In2Te3 (α, to high-pressure form II, R-3m, 673 K) | measured | transition pressure 3.2 GPa
KCN (III, to IV, 323 K) | measured | transition pressure 2.305 GPa
CuInP2S6 (monoclinic, to trigonal phase, 298 K) | measured | transition pressure 4 GPa
Fe (Im-3m, α, to ε, onset on increasing pressure, 463 K) | measured | transition pressure 9 GPa
Fe3P (I-4, schreibersite, tetragonal I-4, first transition under compression) | measured | transition pressure 17 GPa
Se (Se-II, to Se-III) | measured | transition pressure 23 GPa
N2 (ζ, to amorphous non-molecular semiconducting phase, large hysteresis, 298 K) | measured | transition pressure 140 GPa
ZnO (P63mc, wurtzite, to NaCl structure) | measured | transition pressure 8 GPa
Ce (Fm-3m, cF4-Cu type (collapsed), to mC4-Ce, 298 K) | measured | transition pressure 5.1 GPa
KBr (Fm-3m, NaCl type, to CsCl type) | measured | transition pressure 1.8 GPa
Se (to Se-III, 300 K) | measured | transition pressure 26 GPa
AlN (ZnS type, to NaCl or NiAs type (coordination 4 to 6)) | measured | transition pressure 17 GPa
HoPO4 (I41/amd, xenotime, to monazite, onset, hydrostatic) | measured | transition pressure 17.7 GPa
Sc (P63/mmc, α, hcp (Mg type), to Sc-II, incommensurate host/guest tI10.6, 298 K) | measured | transition pressure 20.5 GPa
SrF2 (Pnma, orthorhombic α, reverse transition to cubic fluorite β phase, decreasing pressure (hysteresis), 300 K) | measured | transition pressure 1.7 GPa
KNbO3 (from first to second new high-pressure crystalline phase, 298 K) | measured | transition pressure 6 GPa